Measured properties

According to lab measurements, InP (F-43m, 1e+17 carriers per cm³, zincblende, approximate, doping about 1e17 cm-3, 300 K) has a hole mobility of 150 cm²/(V s). In the laboratory, PbTe (2e+18 carriers per cm³, p-type, Au-doped 1.7e-3 at.%, Hall, 300 K) shows a hole mobility of 940 cm²/(V s). In the laboratory, Ge (Fd-3m, diamond, approximate, Hall, 300 K) shows a hole mobility of 2400 cm²/(V s). According to lab measurements, GaSb (typical value, depends on purity, 298 K) has a hole mobility of 650 cm²/(V s). In the laboratory, GaAs (film, 8.6e+13 carriers per cm³, p-type, unintentionally doped epilayer, 77 K) shows a hole mobility of 7800 cm²/(V s). According to lab measurements, SiC (6H, acceptor density 1e16 cm-3, 300 K) has a hole mobility of 90 cm²/(V s). According to lab measurements, InSb (F-43m, 1e+19 carriers per cm³, zincblende, approximate, doping about 1e19 cm-3, 77 K) has a hole mobility of 700 cm²/(V s). According to lab measurements, Ga0.84Mn0.16As (co-doped with Si) has a hole mobility of 2.3 cm²/(V s). In the laboratory, Si (doping below 1e15 per cm3, 298 K) shows a hole mobility of 400 cm²/(V s). In the laboratory, HfCoSn0.15Sb0.85 (F-43m, 1.5e+21 carriers per cm³, half-Heusler, p-type, Sn-doped, nominal composition, 298 K) shows a hole mobility of 5 cm²/(V s). According to lab measurements, IrSb3 (Im-3, 2.4e+19 carriers per cm³, skutterudite, p-type, 298 K) has a hole mobility of 1046 cm²/(V s). According to lab measurements, AlSb (impurity-free, nondegenerate, Hall, 300 K) has a hole mobility of 400 cm²/(V s).